Ge (heavy holes, 300 K) by measurement -> hole mass 0.34 m_e
MoSe2 (monolayer, spin-resolved, heavier of two spin-split valence bands) by measurement -> hole mass 0.75 m_e
Ge (Fd-3m, diamond, B parallel to [100], light holes, 4 K) by measurement -> hole mass 0.044 m_e
AlSb (heavy holes, 300 K) by measurement -> hole mass 0.5 m_e
NiO (p-type, lightly Li-doped, from transport) by measurement -> hole mass 6 m_e
HgTe (along [111], 4.2 K) by measurement -> hole mass 0.45 m_e
CrSi2 (in the basal plane) by measurement -> hole mass 3 m_e
Ge (Fd-3m, diamond, density-of-states, 300 K) by measurement -> hole mass 0.34 m_e
PbS (overall value) by measurement -> hole mass 0.25 m_e
CdSb (Pbca, orthorhombic) by measurement -> hole mass 1.1 m_e
Cu2O (polaron mass, light holes) by measurement -> hole mass 0.58 m_e
HgI2 (polaron mass, at 5 K or lower, along c, 5 K) by measurement -> hole mass 1.6 m_e
Si (low temperature, light holes) by measurement -> hole mass 0.15 m_e
InAs (cubic, heavy holes) by measurement -> hole mass 0.4 m_e
GaN (heavy holes, 300 K) by measurement -> hole mass 1.4 m_e
InP (F-43m, zincblende, light holes, 4 K) by measurement -> hole mass 0.12 m_e
Ge by measurement -> hole mass 0.35 m_e
GaP (F-43m, zinc-blende, heavy holes) by measurement -> hole mass 0.67 m_e
GaN (light holes, 300 K) by measurement -> hole mass 0.3 m_e
ZnS (weighted average) by measurement -> hole mass 0.57 m_e
Ge (magnetic field parallel to [100], heavy holes, 4 K) by measurement -> hole mass 0.28 m_e
ZnS by measurement -> hole mass 0.58 m_e
Si (approximate, light holes) by measurement -> hole mass 0.16 m_e
PbTe (L valley, longitudinal, 298 K) by measurement -> hole mass 0.27 m_e